Values from experiment

| formula | Young's modulus [GPa], experimental |
|---|---|
| Al6Si2O13 (ceramic, mullite) | 225 |
| Pd77.5Cu6Si16.5 (amorphous, 298 K) | 88 |
| Mo (Im-3m, bcc) | 345 |
| Sn (β) | 50 |
| SiC (ceramic, hot pressed) | 450 |
| Bi0.5Sb1.5Te3 (zone melted, textured, along zone-melting direction) | 59 |
| C (graphene, graphene bilayer, in the basal plane) | 1040 |
| Mg (P63/mmc, polycrystal, hcp, static) | 45 |
| Mg2Al4Si5O18 (ceramic, cordierite, bulk density 2.3 g/cm3, 0-1% water absorption) | 117 |
| Cu0.65Zn0.35 (polycrystal, α, annealed) | 106 |
| Ti (polycrystal, commercially pure, 99.5% Ti, annealed, 298 K) | 102 |
| ZrO2 (1273 K) | 128 |
| Ti (polycrystal, 99.0% purity, annealed, 293 K) | 103 |
| SiC (whiskers, along fiber axis, 298 K) | 480 |
| SrY2O4 (orthorhombic) | 162 |
| Ce0.9Fe3.5Co0.5Sb12 (polycrystal) | 131.2 |